## NbSe2 (monolayer, 2H)
Experimental results
superconducting temperature: 3 K